What is the band gap of BaC6? It has none, as it is a metal. Lanthanum platinum borocarbide (LaPt2B2C) is a metallic conductor, and has no band gap.